Laboratory data

Task: give the experimental result for Al2O3 (film, 2.5 nm thermally grown AlOx tunnel barrier, with Ag, 77 K).
Answer: Schottky barrier for electrons 2.71 eV

Task: give the experimental result for Ge (with Au, 300 K).
Answer: Schottky barrier for electrons 0.59 eV

Q: What Schottky barrier for electrons has been measured for SiC (P63mc, film, (0001) face, 1.5e+18 carriers per cm³, 6H, n-type epilayer, Si-face, as-deposited Ti/TiN/Pt contact, with Ti)?
A: 0.74 eV.

Q: What Schottky barrier for electrons has been measured for CdTe (n-type, highest reported value, with In, 300 K)?
A: 0.69 eV.

Task: give the experimental result for Si (n-type, (100) and (111), with PtSi).
Answer: Schottky barrier for electrons 0.843 eV

Q: What Schottky barrier for electrons has been measured for GaAs ((100) face, MBE c(2x8) surface, with Al)?
A: 0.762 eV.

Task: give the experimental result for Al2O3 (film, glow-discharge-grown oxide in Al-Al2O3-Al junction, lower-barrier interface, with Al).
Answer: Schottky barrier for electrons 1.49 eV

Task: give the experimental result for GaAs (electrodeposited epitaxial Fe, similar for three major GaAs surfaces, with Fe).
Answer: Schottky barrier for electrons 0.88 eV